Values from experiment

Be (1000 K) | experimental | linear thermal expansion coefficient 22 10⁻⁶/K
TiO2 (brookite, along b, 298 to 898 K) | experimental | linear thermal expansion coefficient 7 10⁻⁶/K
CeO2 (ceramic, 293 to 1123 K) | experimental | linear thermal expansion coefficient 12 10⁻⁶/K
Al2O3 (R-3c, α, rhombohedral, along c) | experimental | linear thermal expansion coefficient 8.5 10⁻⁶/K